Measured properties

composition	band gap (lab-measured) [eV]
SnTe (Fm-3m, NaCl type, 300 K)	0.2
CdTe (F-43m, zincblende, direct)	1.5
GeSe (Pnma, orthorhombic)	1.2
C (Fd-3m, diamond, indirect, 0 K)	5.5
Si (intrinsic, 300 K)	1.1
CdSe (lightly doped, 300 K)	1.7
In4S5 (p-type, from half-maximum of long-wavelength photoresponse edge, photoconductivity spectral edge, 293 K)	0.9
C (lightly doped, 300 K)	5.3
C (Fd-3m, diamond)	5.6
Al0.87Ga0.13N (film, direct, extrapolated from squared intensity, EELS)	6.1
GaN (zincblende, direct)	3.3
PbSe (halite, 0 K)	0.1
CuGaSe2 (chalcopyrite, direct)	1.6
Cs3Sb2I9	1.9
WO3 (film, undoped film)	2.6
CsPbPSe4 (orthorhombic)	2.1
SrS (Fm-3m, rock salt)	4.3
Y2Ta2O5N2 (approximate value)	2.2
ZnSe (F-43m, zincblende, direct, 300 K)	2.7
AgGaSe2 (I-42d, chalcopyrite, direct)	1.7
Ru2Si3 (HT, thermal gap)	0.4
ZnSe (cubic, approximate value)	2.7
Li2SrSnS4 (tetragonal)	3.1
InSb (thermal gap, extrapolated to 0 K, 0 K)	0.2